For PbSb₂S₄, Eg = 1.13 eV. The conduction band of La₄FeSb₂S₁₀ lies 1.0 eV above its valence band.